Values from experiment

| formula | melting point [°C], lab-measured |
|---|---|
| Nb0.9Ta0.1 | 2490 |
| SrS | 2230 |
| Nb2N | 2400 |
| NaHS(H2O)2 | 55 |
| Rb2CrO4 | 980 |
| Y2BaCuO5 (incongruent, in air, approximate) | 1270 |
| MnSn2 (I4/mcm, CuAl2 type, incongruent, peritectic) | 548 |
| Ga3Te3I (congruent) | 692 |
| Pt0.908Ru0.092 (solidus, Pt-5 wt% Ru) | 1780 |
| N3P3Cl6 (Pnma) | 114 |
| Na2PbTe2 (incongruent) | 720 |
| Ga4Na (congruent, possibly incongruent) | 499 |